Experimental results

## U (873 K)
Lab-measured results
thermal conductivity: 39 W/(m K)